[experimental] UPt3 (P63/mmc, Ni3Sn type): unit cell = a = 5.764 Å, c = 4.899 Å
[experimental] CaAl2Si7O18(H2O)6 (heulandite): unit cell = a = 17.7 Å, b = 17.9 Å, c = 7.4 Å
[experimental] W0.85Re0.15 (Im-3m, A2 (bcc)): unit cell = a = 3.151 Å
[experimental] MnS2 (Pa-3, pyrite): unit cell = a = 6.095 Å
[experimental] CuTb3SnS7 (hexagonal): unit cell = a = 9.751 Å, c = 6.157 Å
[experimental] Cr3P (I-4, tetragonal): unit cell = a = 9.185 Å, c = 4.56 Å
[experimental] SrSnO3 (orthorhombic perovskite): unit cell = a = 5.709 Å, b = 5.703 Å, c = 8.065 Å
[experimental] Ca14MgSb10.9Sn0.1 (powder, nominal composition): unit cell = a = 16.73 Å, c = 22.59 Å
[experimental] La (Fm-3m, powder, fcc, minority phase in V-Fe-Ti-Cr-La alloy, 5 at% La, 298 K): unit cell = a = 5.29 Å
[experimental] Ba(In0.5Nb0.5)O3 (Fm-3m, (NH4)3FeF6 type ordered perovskite): unit cell = a = 8.279 Å
[experimental] PrCaAl3O7 (P-421m, powder, gehlenite type): unit cell = a = 7.77 Å, c = 5.13 Å
[experimental] BP (F-43m, zincblende, 298 K): unit cell = a = 4.54 Å
[experimental] Zr0.1Ce0.9O2 (cubic, hydrothermally treated at 1400 C): unit cell = a = 5.384 Å
[experimental] NaBF4 (orthorhombic): unit cell = a = 6.836 Å, b = 6.262 Å, c = 6.792 Å
[experimental] ErBa2Cu3O6.82 (orthorhombic, as grown under 1 atm O2): unit cell = a = 3.815 Å, b = 3.885 Å, c = 11.659 Å
[experimental] FeBr2 (P-3m1, CdI2 type): unit cell = a = 3.772 Å
[experimental] ErFe4Al8 (I4/mmm, ThMn12 type): unit cell = a = 8.73 Å, c = 5.04 Å
[experimental] LaBi (rock salt): unit cell = a = 6.578 Å
[experimental] DyBa2Cu3O7 (nominal O7): unit cell = b = 3.889 Å
[experimental] Cs2AuAuCl6 (K7_6): unit cell = a = 7.51 Å, c = 10.89 Å
[experimental] Co (P63/mmc, hcp, 298 K): unit cell = a = 2.507 Å, c = 4.072 Å
[experimental] HFeCa2Al2BSi4O16 (axinite): unit cell = a = 7.157 Å, b = 9.199 Å, c = 8.959 Å
[experimental] NaSn1.8W0.2(PO4)3 (R-3, powder, NZP type): unit cell = a = 8.515 Å, c = 22.432 Å
[experimental] Ca4Si2O7F2 (cuspidine): unit cell = a = 10.9 Å, b = 10.54 Å, c = 7.54 Å